According to lab measurements, PrMo6Se8 (Chevrel phase, upper end of transition width, zero pressure) has a superconducting temperature of 9.2 K.
According to lab measurements, Hg0.7Cr0.3Sr2Ca2Cu3O8.15 (polycrystal, 1223, onset, nominal composition, synthesised at 6 GPa) has a superconducting temperature of 98 K.
In the laboratory, YBa2Cu3O7 (film, pulsed laser deposited on polycrystalline YSZ tape, transition width 1.2 K) shows a superconducting temperature of 88 K.
According to lab measurements, Hg (β) has a superconducting temperature of 3.9 K.
In the laboratory, YBa2Cu3O7 (oxygen-deficient) shows a superconducting temperature of 93 K.
According to lab measurements, Sn0.6Eu0.5Mo6.35S8 (Chevrel phase, nominal composition) has a superconducting temperature of 10 K.
According to lab measurements, Ta11Mo29W5Re35Ru20 (P42/mnm, σ) has a superconducting temperature of 5.3 K.
According to lab measurements, DyMo6S8 (hR15 (Mo6PbS8)) has a superconducting temperature of 2.1 K.
According to lab measurements, YBa2Cu3O6.93 (oxygen deficiency approximately 0.07) has a superconducting temperature of 92 K.
In the laboratory, La (Fm-3m, fcc, fcc retained after 20 kbar treatment) shows a superconducting temperature of 6 K.
According to lab measurements, (Mo0.8Ru0.2)80P10B10 (amorphous, metallic glass) has a superconducting temperature of 8.7 K.
In the laboratory, URu2Si2 (fct) shows a superconducting temperature of 1.5 K.
According to lab measurements, UBe13 has a superconducting temperature of 0.86 K.
In the laboratory, Ru23Rh6Mo19Zr10 (I-43m, α-Mn type) shows a superconducting temperature of 4.6 K.
According to lab measurements, Sr2RuO4 (approximate, sample-dependent, specific heat sample with higher Tc) has a superconducting temperature of 1.2 K.
According to lab measurements, Bi2Sr2Ca2Cu3O10 (high-Tc phase, tetragonal, zero resistance, Pb-doped, nominal cation composition) has a superconducting temperature of 110 K.
According to lab measurements, Ti0.425Nb0.425Mo0.15 (annealed 1300 C, cold rolled) has a superconducting temperature of 5.5 K.
In the laboratory, LaMo6S8 shows a superconducting temperature of 5 K.
According to lab measurements, (Yb0.6Sm0.4)3Ba5Cu8O18 (Pmm2, maximum Tc) has a superconducting temperature of 88 K.
According to lab measurements, Ti0.5Zr0.5 (annealed) has a superconducting temperature of 1.2 K.
In the laboratory, Mg0.47Tl0.53 (Pm-3m, B2, approximate composition) shows a superconducting temperature of 2.8 K.
According to lab measurements, Pb0.9Mo5.1S6 has a superconducting temperature of 14 K.
In the laboratory, La1.85Ca0.15CuO4 shows a superconducting temperature of 17 K.
According to lab measurements, Tl0.5Pb0.5Sr2Ca2Cu3O9 (approximate value) has a superconducting temperature of 120 K.